Reported measurements

As measured, Mg2Si (Fm-3m, antifluorite) is found to have a band gap of 0.78 eV. Ca2Si (from conductivity slope or optical absorption edge, not stated which, 298 K) was studied experimentally, and its band gap equals 0.9 eV. HfO2 (film) was studied experimentally, and its band gap equals 5.1 eV. BiOF was studied experimentally, and its band gap equals 3.64 eV. As measured, Bi2MoO6 is found to have a band gap of 2.7 eV. As measured, Cs3Sb2I9 (2D perovskite) is found to have a band gap of 2.05 eV. TiO2 (I41/amd, anatase) was studied experimentally, and its band gap equals 3.29 eV. Ga0.73In0.27As (film) was studied experimentally, and its band gap equals 1.05 eV. As measured, Ca2Ga2GeOS6 (tetragonal) is found to have a band gap of 3.15 eV. As measured, SiC (P63mc, 4H, excitonic gap, exciton binding energy not added, 2 K) is found to have a band gap of 3.27 eV. K2Ta2O6 (powder) was studied experimentally, and its band gap equals 4.6 eV. As measured, ZnSe (direct) is found to have a band gap of 2.83 eV.